Experiment gives Au a linear thermal expansion coefficient of 14 10⁻⁶/K. Experiment gives CdAu (800 K) a linear thermal expansion coefficient of 21 10⁻⁶/K. Experiment gives Pd (100 K) a linear thermal expansion coefficient of 8.5 10⁻⁶/K. Experiments find that AlN (ceramic, ribbon sintered at 1820 C, 323 to 673 K) has a linear thermal expansion coefficient of 4.6 10⁻⁶/K.